Researchers measured Bi4Ti3O12 (monoclinic, along a) and found that its spontaneous polarisation is 50 μC/cm².